- Cu (298 K): Vickers hardness (measured) 50 kgf/mm²
- ZnMn3O7(H2O)3 (chalcophanite, natural mineral, 100 g load, isotropic sections): Vickers hardness (measured) 133 kgf/mm²
- Cu2S (chalcocite, mean value): Vickers hardness (measured) 74 kgf/mm²
- TiSi2 (orthorhombic, microhardness, 50 g load): Vickers hardness (measured) 870 kgf/mm²
- Si3N4 (ceramic, sintered, approximate typical value): Vickers hardness (measured) 1500 kgf/mm²
- AlN (ceramic, hot-pressed, 2% porosity): Vickers hardness (measured) 1200 kgf/mm²
- Cr2N (hexagonal, microhardness): Vickers hardness (measured) 1570 kgf/mm²
- Pt0.798Ir0.202 (annealed; 20% Ir, taken as weight percent): Vickers hardness (measured) 200 kgf/mm²